Researchers measured RbMnF4(H2O) and found that its monoclinic angle β is 104.54 °.

When Cs3P3O6S3 is measured, the monoclinic angle β is 91.54 °.

When Pu (β (monoclinic), 463 K) is measured, the monoclinic angle β is 92.13 °.

Researchers measured CaSiO3 (parawollastonite, monoclinic) and found that its monoclinic angle β is 95.4 °.

Researchers measured (NH4)2(PO3OH) (phosphammite) and found that its monoclinic angle β is 113.4 °.

When (Sb7Se8Br2)(Sb13Se16Br2)(AlBr4)8 (monoclinic) is measured, the monoclinic angle β is 101.68 °.

When CaFeF5 (CaFeF5 type) is measured, the monoclinic angle β is 110.49 °.

Researchers measured CsH2PO4 (monoclinic, 298 K) and found that its monoclinic angle β is 107.64 °.